Experimental results

[experimental] Na4Al3Si3O12Cl (at 589 nm, sodalite): refractive index = 1.5
[experimental] MnSO4(H2O)5 (at 589 nm, jokokuite, greatest principal value): refractive index = 1.5